Experimental results

Q: What density has been measured for Pb22Sb26S61 (launayite)?
A: 5.98 g/cm³.

Q: What density has been measured for WB?
A: 15.3 g/cm³.

Task: give the experimental result for NiZr2 (293 K).
Answer: density 7.234 g/cm³

Task: give the experimental result for PCl5 (tetragonal, 298 K).
Answer: density 2.12 g/cm³

Q: What density has been measured for NaCa2Mg2(AsO4)3 (Ia-3d, garnet)?
A: 4.08 g/cm³.

Task: give the experimental result for Bi12GeO20 (point group 23).
Answer: density 9.2 g/cm³

Task: give the experimental result for Gd2S3 (orthorhombic).
Answer: density 6.19 g/cm³

Task: give the experimental result for TaB (TaB type).
Answer: density 14 g/cm³

Q: What density has been measured for KSbF3Cl (Pbca)?
A: 3.5 g/cm³.

Task: give the experimental result for NH4MgPO4(H2O)6 (struvite, orthorhombic).
Answer: density 1.7 g/cm³

Task: give the experimental result for Ca3Fe2(SiO4)3 (Ia-3d, andradite, specific gravity).
Answer: density 3.9 g/cm³

Q: What density has been measured for HgS?
A: 8 g/cm³.